H3BO3 (polycrystal, pellet, load 0.1 N) by measurement -> Vickers hardness 0.06 GPa
Si3N4 (ceramic, hot-pressed commercial grade, NC 132, 298 K) by measurement -> Vickers hardness 16 GPa
Fe80B20 (amorphous, 293 K) by measurement -> Vickers hardness 10.8 GPa
Cu57Zr43 (amorphous) by measurement -> Vickers hardness 5.292 GPa
NaCl by measurement -> Vickers hardness 0.166 GPa
ZrSiO4 by measurement -> Vickers hardness 12 GPa
MgAl2O4 (Fd-3m, spinel) by measurement -> Vickers hardness 15.4 GPa
Ti4AlN3 (polycrystal, under 1 vol% TiN) by measurement -> Vickers hardness 2.5 GPa
Si3N4 (ceramic, sintered body) by measurement -> Vickers hardness 16 GPa
V0.9734Ti0.0266 (2.5 wt.% Ti, contains interstitial impurities, 298 K) by measurement -> Vickers hardness 1.873 GPa
(ZrO2)0.83(TiO2)0.1(Y2O3)0.07 (ceramic, fully stabilized, dense transparent, grain size 130 um, 295 K) by measurement -> Vickers hardness 12.3 GPa
TiO2 (P42/mnm, (100) face, rutile, 100 gf load, diamond-ground surface) by measurement -> Vickers hardness 12.9 GPa